[lab-measured] Sr2CuF6 (P-4b2, powder, X-ray density): density = 4.36 g/cm³
[lab-measured] P3N3Cl5Br (293 K): density = 2.27 g/cm³
[lab-measured] NaNdP4O12 (P21/c, monoclinic): density = 3.45 g/cm³
[lab-measured] InP (F-43m, zinc blende, computed from lattice constant): density = 4.81 g/cm³
[lab-measured] SiO2 (high quartz): density = 2.53 g/cm³
[lab-measured] Ne (solid): density = 1.45 g/cm³
[lab-measured] Na6Ca2(Al6Si6O24)(SO4)2 (haüyne, calculated from X-ray cell, 153 K): density = 2.42 g/cm³
[lab-measured] NaBH4 (cubic crystals, 298 K): density = 1.07 g/cm³
[lab-measured] LiOH (tetragonal, 298 K): density = 1.46 g/cm³
[lab-measured] Se (β-Se8): density = 4.352 g/cm³
[lab-measured] Be(OH)2 (crystalline, 293 K): density = 1.926 g/cm³
[lab-measured] La (hcp, 298 K): density = 6.14 g/cm³
[lab-measured] LiEr3GeS7 (hexagonal, calculated from X-ray cell): density = 5.683 g/cm³
[lab-measured] Hf2Al: density = 10.283 g/cm³
[lab-measured] CsI (undoped): density = 4.53 g/cm³
[lab-measured] SiO2 (quartz, citrine variety): density = 2.6 g/cm³
[lab-measured] CdF2 (Fm-3m, fluorite, 297.65 K): density = 6.34 g/cm³
[lab-measured] ZrO2 (ceramic, cubic, guideline value, technical ceramic): density = 6.3 g/cm³
[lab-measured] Ni2MnGa (Fm-3m, L21, X-ray density from cell 5.827 A, 293 K): density = 8.13 g/cm³
[lab-measured] B (crystalline form): density = 2.34 g/cm³
[lab-measured] AlHf (amorphous, mechanically alloyed powder, hot pressed to full density): density = 8.34 g/cm³
[lab-measured] Nb5Si3 (β, tetragonal): density = 7.2 g/cm³
[lab-measured] FeTiO3 (ilmenite): density = 4.8 g/cm³
[lab-measured] Mn0.76Fe0.24Al(PO4)(OH)2(H2O) (eosphorite, natural crystal, minor Ca and Na): density = 3.134 g/cm³
[lab-measured] NdFeO3 (Pnma, orthorhombic): density = 7.01 g/cm³
[lab-measured] C (Fd-3m, diamond, mineral, from specific gravity): density = 3.5 g/cm³
[lab-measured] Al2SiO4F1.654(OH)0.346 (topaz): density = 3.537 g/cm³
[lab-measured] MgPdCl4(H2O)6 (hexagonal): density = 2.12 g/cm³
[lab-measured] Ti0.876Mo0.062Nb0.062 (polycrystal, β (cubic), as-cast, 11.1 wt% Mo, 10.8 wt% Nb, possible trace omega phase): density = 5.1 g/cm³
[lab-measured] Ba2TiSi2O8 (fresnoite): density = 4.43 g/cm³
[lab-measured] Fe3Si (Fm-3m, DO3): density = 7.24 g/cm³
[lab-measured] Be (metal wire): density = 1.83 g/cm³